Laboratory data

composition	Schottky barrier for electrons (experimental) [eV]
GaAs (n-type, with Bi)	0.77
GaAs (n-type, before annealing, with Pt, 298 K)	0.84
GaN ((0001) face, laterally homogeneous, image-force corrected, with Ag)	0.95
Si (as-deposited amorphous metal film, with Ir58Ta42)	0.83